Values from experiment

As2Se3 (amorphous) by measurement -> Poisson's ratio 0.289
Al by measurement -> Poisson's ratio 0.36